Experimental results

formula	hyperfine field (measured) [T]
CeCo12B6 (high-field line, Co in domains, for Co, 4.2 K)	6.11
BaSmCu0.2Fe1.8O5.1 (powder, double perovskite, mixed-valence Fe2.5+ component, approximate, for Fe, 300 K)	30
Pd2MnSn (Fm-3m, polycrystal, L2_1, dilute 111Cd probe at Mn site, for Cd, 10 K)	7.9
Fe2O3 (γ, one of two Fe sites, higher isomer shift, for Fe, 300 K)	49.9
FeO(OH) (akaganeite (β), sextet S2, O2(OH)4 site, for Fe, 30 K)	47.5
SmCo3FeB (2c site, for Fe, 298 K)	17.29
Y2Co14B (4e site, for Co, 4.2 K)	9.4
Gd2Fe14B (4c site, for Fe, 85 K)	31.12
Fe3O4 (Fd-3m, spinel, tetrahedral A site, for Fe, 298 K)	49
GdFe6Al6 (I4/mmm, ThMn12 type, for Gd)	20.9
Fe81Ga19 (D03, mean field, D03 A-site (four Fe and four Ga neighbours), for Fe, 298 K)	20.7
Fe (dilute impurity in iron host, for Ir)	147
FeO(OH) (Cmcm, lepidocrocite, for Fe, 4.2 K)	46
Fe3Al (lower-field of two Fe sites, for Fe, 78 K)	22
TmFe4B (2d+2c sites, 3 B neighbours, for Fe, 300 K)	14.5
Fe (at W impurity sites, 0.5-5% W in iron, for W)	70.8